formula	refractive index (experimental)
PbF2 (film, at 308.8 nm)	1.915
TlBr0.457I0.543 (at 640 nm, KRS-5, smoothed tabulation, 298 K)	2.5675
Al2O3 (R-3c, at 632.8 nm, corundum, in the basal plane)	1.7659
CaFeSi2O6 (C2/c, at 535 nm, hedenbergite, natural crystal from Tunaberg, least principal value)	1.7359
YCa4O(BO3)3 (at 1061 nm, Nd-doped, least principal value)	1.6844
SiO2 (stishovite)	1.8
LiB3O5 (at 632.8 nm, greatest principal value)	1.6163
NaK3FeCl6 (R-3c, at 671 nm, rinneite, along c)	1.5842
CaCuSi4O10 (at 589 nm, in the basal plane)	1.63
InAs (at photon energy equal to the band gap)	3.52
LiAl5O8 (at 589 nm)	1.725
CaZn2Si2O7(H2O) (Ama2, at 589 nm, junitoite, middle principal value)	1.664
ZnS (film, infrared region, approximate)	2.2
KAlSi2O6 (at 589 nm, leucite (tetragonal))	1.51
Al2O3 (R-3c, corundum, red light, in the basal plane)	1.7675
Al2Be2(SiO4)2(OH)2 (P21/c, at 589 nm, euclase, greatest principal value)	1.671